SiO2 (amorphous, film, approximate, gate oxide) was studied experimentally, and its static permittivity equals 3.7.

NaNO2 (small AC field, along a, 298 K) was studied experimentally, and its static permittivity equals 6.

As measured, Si (high-resistivity, 1000 ohm cm) is found to have a static permittivity of 11.9.

ZnSe (F-43m, sphalerite, free (constant stress)) was studied experimentally, and its static permittivity equals 9.12.

As measured, SrTiO3 (4 K) is found to have a static permittivity of 18000.

As measured, Pb5Ge3O11 (along a) is found to have a static permittivity of 22.

ZnS (from constant reflectivity beyond 45 um) was studied experimentally, and its static permittivity equals 8.1.

As measured, Bi4Ti3O12 (ceramic, plate-like grains) is found to have a static permittivity of 108.

HgS (cinnabar, unclamped, in the basal plane) was studied experimentally, and its static permittivity equals 15.

As measured, InAs (F-43m, zincblende) is found to have a static permittivity of 14.61.

As measured, SiO1.9 (amorphous, film, plasma CVD at 200 C, contains H) is found to have a static permittivity of 4.9.

Al2O3 (film, approximate, 4.1 nm ALD film annealed at 850 C) was studied experimentally, and its static permittivity equals 10.